In the laboratory, Ti (P63/mmc, α (hcp), commercially pure, 293 to 373 K) shows a linear thermal expansion coefficient of 7.6 10⁻⁶/K.

According to lab measurements, SiC (β, whisker, 98-99% SiC) has a linear thermal expansion coefficient of 5 10⁻⁶/K.

According to lab measurements, Fe3C (along a, 86 to 303 K) has a linear thermal expansion coefficient of 1.2 10⁻⁶/K.

In the laboratory, Zn (200 K) shows a linear thermal expansion coefficient of 28.6 10⁻⁶/K.

According to lab measurements, Co (P63/mmc, hexagonal close-packed (ε), 298 K) has a linear thermal expansion coefficient of 13 10⁻⁶/K.

According to lab measurements, Yb0.1Y0.9Al3(BO3)4 (along c, 298 to 573 K) has a linear thermal expansion coefficient of 8.5 10⁻⁶/K.

In the laboratory, Si (at 273 or 293 K) shows a linear thermal expansion coefficient of 2.5 10⁻⁶/K.

According to lab measurements, NbB2 (293 to 2273 K) has a linear thermal expansion coefficient of 8.5 10⁻⁶/K.